Measured properties

[lab-measured] BaCa(CO3)2 (barytocalcite): monoclinic angle β = 106.05 °
[lab-measured] K2Cu3(SO4)3O (fedotovite): monoclinic angle β = 112.37 °
[lab-measured] Mg0.29Mn2O4(H2O)1.7 (monoclinic): monoclinic angle β = 96.6 °
[lab-measured] Na3CoF6 (cryolite type): monoclinic angle β = 90.14 °
[lab-measured] Cd4SiSe6 (α, monoclinic): monoclinic angle β = 110.06 °
[lab-measured] Cs3GaAs2: monoclinic angle β = 99.225 °
[lab-measured] Pb5SeO8 (monoclinic): monoclinic angle β = 90.2 °
[lab-measured] Na2ZnGe2S6 (monoclinic): monoclinic angle β = 99.959 °
[lab-measured] ThTi2O6 (β, brannerite): monoclinic angle β = 118.64 °
[lab-measured] Ca4Si2O7F2 (cuspidine): monoclinic angle β = 109.6 °
[lab-measured] NaVF4 (monoclinic, 298 K): monoclinic angle β = 102 °
[lab-measured] Zn2(MoO4)(TeO3) (monoclinic): monoclinic angle β = 99.351 °